Researchers measured Cs2UBr6 (A1g mode) and found that its highest zone-centre phonon is 197 cm⁻¹.
Researchers measured PbTiO3 (tetragonal perovskite, ferroelectric, A1 LO mode) and found that its highest zone-centre phonon is 796 cm⁻¹.
Researchers measured Cr2O3 (R-3c, corundum, Eu, LO) and found that its highest zone-centre phonon is 766 cm⁻¹.
Researchers measured VO2 (low-temperature phase, infrared-active, E perpendicular to a_m) and found that its highest zone-centre phonon is 710 cm⁻¹.